The accepted value for the gap of PdP2 is about 0.65 eV.

How wide is the gap in Zn3(PS4)2? It's approximately 3.3 eV.